Laboratory data

YCaF(CO3)2 (powder, doverite, pseudo-cell, natural impure sample, Y partly replaced by rare earths) by measurement -> unit cell a = 4.07 Å, b = 7.06 Å, c = 9.12 Å
KSCN (orthorhombic) by measurement -> unit cell a = 6.71 Å, b = 6.7 Å, c = 7.62 Å
CrO2 (P42/mnm, δ, rutile) by measurement -> unit cell a = 4.41 Å, c = 2.91 Å
Ba3Si4Ta6O23 (P-62m) by measurement -> unit cell a = 9 Å, c = 7.75 Å
GdFe10Mo2 (I4/mmm, ThMn12 type) by measurement -> unit cell a = 8.58 Å, c = 4.81 Å
Ho (hexagonal) by measurement -> unit cell a = 3.58 Å
CaNiBN (tetragonal) by measurement -> unit cell a = 3.54 Å
ErCeS3 (CeTmS3 type, monoclinic, angle is gamma) by measurement -> unit cell a = 11.11 Å, b = 21.46 Å, c = 3.97 Å
MgNa3P3O10(H2O)12 by measurement -> unit cell a = 15.05 Å, b = 9.24 Å, c = 14.72 Å
TaSe2 (R3m, 6R, phase reported at Ta excess x 0.03-0.25) by measurement -> unit cell a = 3.46 Å, c = 37.9 Å
MgB2 (polycrystal, sintered 1100 C 1 h, 298 K) by measurement -> unit cell a = 3.09 Å, c = 3.52 Å
MoS2 (2H) by measurement -> unit cell a = 3.16 Å
Na2Ga2SnS6 (α, orthorhombic) by measurement -> unit cell b = 23.14 Å
LiGaGe2O6 (pyroxene) by measurement -> unit cell a = 9.79 Å, b = 8.71 Å, c = 5.35 Å
SNBr0.25 (brominated (SN)x, annealed at 85 C, first crystal) by measurement -> unit cell a = 3.9 Å, c = 7.81 Å
Al1.99Cr0.01SiO5 (powder, kyanite, natural crystal, triclinic) by measurement -> unit cell a = 7.11 Å, b = 7.84 Å, c = 5.57 Å